{"formula": "CrCl3 (BiI3 type, metamagnetic; ferromagnetic layers coupled antiferromagnetically)", "source": "experimental", "magnetic order": "antiferromagnetic"}
{"formula": "Pr0.5Sr0.5MnO3 (Fmmm, below 140 K)", "source": "experimental", "magnetic order": "antiferromagnetic"}
{"formula": "DyNiO3 (perovskite)", "source": "experimental", "magnetic order": "antiferromagnetic"}
{"formula": "Bi0.7Sr0.3Fe0.7Ti0.3O3 (canted, parasitic weak ferromagnetism)", "source": "experimental", "magnetic order": "antiferromagnetic"}
{"formula": "ErFeO3 (orthoferrite, Fe sublattice, 4.2 K)", "source": "experimental", "magnetic order": "antiferromagnetic"}
{"formula": "YbNiB4", "source": "experimental", "magnetic order": "antiferromagnetic"}
{"formula": "PbVO3 (tetragonal perovskite, two-dimensional)", "source": "experimental", "magnetic order": "antiferromagnetic"}
{"formula": "Pr0.5Sr0.5MnO3 (charge-ordered, below 165 K)", "source": "experimental", "magnetic order": "antiferromagnetic"}